According to lab measurements, Fe (Im-3m, bcc, for C) has an activation energy of diffusion of 76 kJ/mol.
According to lab measurements, Be (P63/mmc, hcp, for Be, in the basal plane) has an activation energy of diffusion of 157 kJ/mol.